Reported measurements

When Bi (R-3m, α-As type) is measured, the elastic constant C33 is 37.9 GPa.
When H2O (ice I, value at 0 C of polynomial fit to measured data, 273 K) is measured, the elastic constant C33 is 14.075 GPa.
When LiIO3 (point group 6) is measured, the elastic constant C33 is 56.7 GPa.
Researchers measured Al2O3 and found that its elastic constant C33 is 509.5 GPa.